formula, source, resistivity [μΩ cm]
"Ni80P20 (amorphous, metallic glass)", measured, 130
"Na (bcc, 293 K)", measured, 4.7
"Cs (solid at melting point, 301.6 K)", measured, 21.7
"K (Im-3m, bcc, 273.15 K)", measured, 6.49
Mo2C (hexagonal densely packed), measured, 71
W (773 K), measured, 18
"W (ideal pure strain-free limit, residual resistivity subtracted, 273 K)", measured, 4.91
"Cs (residual resistivity subtracted, 150 K)", measured, 8.8
"LaB6 (zone-melted, 298 K)", measured, 9.1
"Ga (orthorhombic, along a, 302.85 K)", measured, 17.4
"Fe (chemically pure, 1073 K)", measured, 106
"Ir (Fm-3m, fcc, 298 K)", measured, 4.76
Sb (273 K), measured, 39.1
"TiSe2 (electrical conductivity, 298 K)", measured, 2000
Ni0.8059Fe0.1694Mo0.0247, measured, 58
"Fe (purified iron, 99.95% Fe)", measured, 10
"Fe (commercially pure metal, 293 K)", measured, 10.1
"Mg (polycrystal, solid at melting point, 923 K)", measured, 15.35
"ZrB2 (P6/mmm, C32)", measured, 7
"Ga (orthorhombic, along a, 77.55 K)", measured, 3.08
Au (fcc), measured, 2.22
"Cu0.946Ni0.054 (polycrystal, 95 wt% Cu, 293 K)", measured, 7.71
HfC, measured, 45
TaGe1.5Si0.5 (77 K), measured, 28